Reported measurements

| composition | linear thermal expansion coefficient [10⁻⁶/K], experimental |
|---|---|
| Sr0.5Zr2P3O12 (298 to 773 K) | 2 |
| Ti (α (hcp), 293 K) | 8.5 |
| HfB2 (along c, 1000 to 2300 K) | 7.6 |
| Te (trigonal, along c, 303 K) | -1.5 |